Values from experiment

In the laboratory, La3Ga5.5Nb0.5O14 (langasite type) shows a piezoelectric coefficient e14 of 0.061 C/m².
According to lab measurements, La3Ga5SiO14 (langasite, 298 K) has a piezoelectric coefficient e14 of 0.1 C/m².
According to lab measurements, SiO2 (quartz) has a piezoelectric coefficient e14 of 0.04 C/m².